Reported measurements

By experiment, one obtains for Bi2Te2S (R-3m, at 700 nm, tetradymite, R1, lower of the two polarised reflectances) a reflectance of 53.5 %. By experiment, one obtains for K (at 472 nm, computed from measured optical constants) a reflectance of 86.9 %. Measurements on HgS (P3121, cinnabar, visible) yield a reflectance of 25 %. By experiment, one obtains for RhNiAs (P4/nmm, at 589 nm, zaccariniite, Cu2Sb type, R2, natural grain) a reflectance of 53.2 %. Measurements on FeAs2 (at 625 nm, löllingite, in air, unpolarised, mean over grains, natural mineral) yield a reflectance of 52.7 %. By experiment, one obtains for Pd (at 600 nm, polished surface, 293 K) a reflectance of 55 %. Measurements on W (at 650 nm, polished surface, 293 K) yield a reflectance of 48.5 %. Measurements on Rh (film, at 400 nm, freshly evaporated) yield a reflectance of 77.6 %.